Values from experiment

Cu (298 K) was studied experimentally, and its resistivity equals 1.758 μΩ cm. Co9S8 (300 K) was studied experimentally, and its resistivity equals 80 μΩ cm. As measured, V (bcc, recommended, pure, corrected for thermal expansion, 300 K) is found to have a resistivity of 20.1 μΩ cm. As measured, Zn (residual resistivity subtracted, 80 K) is found to have a resistivity of 1.16 μΩ cm. Pd (293 K) was studied experimentally, and its resistivity equals 10.3 μΩ cm. Fe (gamma, 1183 K) was studied experimentally, and its resistivity equals 115 μΩ cm. Al0.9957Cu0.0043 (polycrystal, 273 K) was studied experimentally, and its resistivity equals 2.51 μΩ cm. As measured, NiSi (298 K) is found to have a resistivity of 10.5 μΩ cm.